composition, source, defect level above the valence band [meV]
"ZnSe (film, shallow acceptor, corrected to unstrained, extrapolated to 0 K, for P)", measured, 88
"ZnO (acceptor, Li on Zn site, approximate, for Li)", measured, 300
"GaAs (acceptor, As site, optical, for Ge)", measured, 40
"GaAs (boron on arsenic site, for B)", measured, 78
"Si (acceptor, Al-doped Si, Poole-Frenkel corrected, assuming temperature-independent capture cross section, for Cd-related centre Cd(Al1))", measured, 195
"GaN (acceptor, approximate value, for Mg)", measured, 170
"Ge (acceptor, ground state of split 1s level, for H-Si complex)", measured, 12
"In0.09Ga0.91N (film, acceptor, activation energy, for Mg)", measured, 204
"GaAs (acceptor, As site, for C)", measured, 27
"GaN (acceptor, Ga site, thermal activation energy, for Mg)", measured, 160
"GaAs (acceptor, As site, for Sn)", measured, 171
"GaAs (acceptor, from band-to-acceptor emission taking gap as 1.521 eV, for Cd, 20 K)", measured, 34